Experimental results

Q: What thermal conductivity has been measured for AlN (ceramic, commercial sintered substrate plate)?
A: 150 W/(m K).

Task: give the experimental result for Pd (1200 K).
Answer: thermal conductivity 88.2 W/(m K)

Task: give the experimental result for SnSe (lattice part, n-type, Br-doped, approximate, along perpendicular to layers, 773 K).
Answer: thermal conductivity 0.2 W/(m K)

Q: What thermal conductivity has been measured for SrTiO3 (along [100], 150 K)?
A: 16 W/(m K).

Task: give the experimental result for CaCO3 (R-3c, calcite, along c, 673 K).
Answer: thermal conductivity 2.13 W/(m K)

Q: What thermal conductivity has been measured for SiO2 (quartz, in the basal plane, 741 K)?
A: 4.44 W/(m K).

Task: give the experimental result for MgF2 (tetragonal, along a, 300 K).
Answer: thermal conductivity 30 W/(m K)

Task: give the experimental result for Cu (293 K).
Answer: thermal conductivity 383 W/(m K)

Task: give the experimental result for Ta2AlC (211 MAX phase, 300 K).
Answer: thermal conductivity 28 W/(m K)

Task: give the experimental result for Cu (373 K).
Answer: thermal conductivity 400 W/(m K)

Task: give the experimental result for SiO2 (polycrystal, alpha-quartz, 298 K).
Answer: thermal conductivity 7.69 W/(m K)

Task: give the experimental result for InP (n-type, n(77 K) = 2e16 cm-3, 150 K).
Answer: thermal conductivity 190 W/(m K)

Task: give the experimental result for Zn (99.99% pure).
Answer: thermal conductivity 113 W/(m K)

Task: give the experimental result for Ge0.95Sn0.05 (film, through thickness, many stacking faults from microscopic tilt, along [001], 298 K).
Answer: thermal conductivity 2.5 W/(m K)

Task: give the experimental result for GeTe (1e+21 carriers per cm³, lattice part, pristine, p-type, 300 K).
Answer: thermal conductivity 3 W/(m K)

Q: What thermal conductivity has been measured for Mg0.2Co0.2Ni0.2Cu0.2Zn0.2O (Fm-3m, film, rock salt, epitaxial, tetragonally distorted, equimolar cations)?
A: 2.9 W/(m K).

Q: What thermal conductivity has been measured for Bi0.5Sb1.5Te3 (doped thermoelectric material)?
A: 1.4 W/(m K).

Q: What thermal conductivity has been measured for TiS2 (3.4e+20 carriers per cm³, n-type, lattice part, electronic part subtracted by Wiedemann-Franz, in the basal plane, 300 K)?
A: 4.2 W/(m K).

Q: What thermal conductivity has been measured for Bi0.925Ca0.075CuSeO (polycrystal, total, nominal composition, 873 K)?
A: 0.5 W/(m K).

Task: give the experimental result for Ir (573 K).
Answer: thermal conductivity 139 W/(m K)

Task: give the experimental result for Ta (2500 K).
Answer: thermal conductivity 65.6 W/(m K)

Task: give the experimental result for BN (P63/mmc, hexagonal, 7 nm thick layer, far below bulk, along c, 298 K).
Answer: thermal conductivity 0.2 W/(m K)

Q: What thermal conductivity has been measured for ZrB2 (ceramic, hot pressed, fully dense, grain size 28.5 um, 2273 K)?
A: 82 W/(m K).

Q: What thermal conductivity has been measured for Gd (300 K)?
A: 9.28 W/(m K).

Task: give the experimental result for Au (573 K).
Answer: thermal conductivity 306 W/(m K)

Task: give the experimental result for Cu0.805Zn0.195 (Fm-3m, α (fcc)).
Answer: thermal conductivity 137 W/(m K)

Q: What thermal conductivity has been measured for Ge0.995W0.005Te (polycrystal, lattice part, electronic part subtracted by Wiedemann-Franz; trace Ge precipitates, 673 K)?
A: 0.44 W/(m K).

Q: What thermal conductivity has been measured for U (at STP)?
A: 25 W/(m K).

Q: What thermal conductivity has been measured for ThO2 (cubic, 311 K)?
A: 15.1 W/(m K).

Q: What thermal conductivity has been measured for Cu (473 K)?
A: 393 W/(m K).

Q: What thermal conductivity has been measured for (NbSe4)3I (total, sample 0.35 mm thick, absolute accuracy about 20%, 298 K)?
A: 14 W/(m K).

Task: give the experimental result for Ce2S3 (I-43d, γ, Th3P4-defect structure).
Answer: thermal conductivity 3.52 W/(m K)